Reported measurements

VCl3 (BiI3 type) | experimental | formation enthalpy -137 kcal/mol
KI (Fm-3m, rock salt) | experimental | formation enthalpy -78 kcal/mol
ZrC (cubic) | experimental | formation enthalpy -47.7 kcal/mol
Na2Cr2O7 (298 K) | experimental | formation enthalpy -465.9 kcal/mol
Cr(H2O)5(OH)3 (298 K) | experimental | formation enthalpy -586.7 kcal/mol
MnSO4(H2O) (298 K) | experimental | formation enthalpy -329 kcal/mol
BaAl2O4 (298 K) | experimental | formation enthalpy -557.88 kcal/mol
CaSe (Fm-3m, NaCl type, 298 K) | experimental | formation enthalpy -88 kcal/mol